Measured properties

Fe2MgO4 (Fd-3m, spinel, for Fe-O) by measurement -> bond length 1.97 Å
SiO2 (hexagonal, for Si-O) by measurement -> bond length 1.62 Å
Ti2Nb6O12 (mean within Nb6 cluster, for Nb-Nb) by measurement -> bond length 2.82 Å
KHSeO4 (mean Se-O to non-hydroxyl oxygen, for Se-O) by measurement -> bond length 1.611 Å